## CsBr
Lab-measured results
Debye temperature: 148 K